[measured] MnSi1.7 (tetragonal, direct): band gap = 0.68 eV
[measured] Ga2PbGeS6 (orthorhombic): band gap = 2.64 eV
[measured] K2EuSiSe5 (monoclinic): band gap = 2.0 eV
[measured] FeSi (cubic, approximate, at or below 100 K; gap disappears on warming): band gap = 0.06 eV
[measured] Cu2O (yellow series, forbidden transition): band gap = 2.17 eV
[measured] ZnO (P63mc, film, wurtzite, direct, critical-point energy, film on Ag, spectroscopic ellipsometry): band gap = 3.36 eV
[measured] AlAs (F-43m, zincblende, indirect, 4 K): band gap = 2.24 eV
[measured] GaAs (low-temperature (0 K) value, listed with Varshni parameters): band gap = 1.52 eV
[measured] HgTlS2 (I4/mmm, approximate value, electrical conductivity and photoconductivity): band gap = 1.3 eV
[measured] BiTeBr: band gap = 0.62 eV
[measured] CsCl: band gap = 8.2 eV
[measured] AlP (indirect, 0 K): band gap = 2.49 eV
[measured] HgI2 (300 K): band gap = 2.14 eV
[measured] Sn2SbSe2I3: band gap = 1.22 eV
[measured] LiBr (Fm-3m, NaCl structure): band gap = 7.95 eV
[measured] GaAs (0 K): band gap = 1.51 eV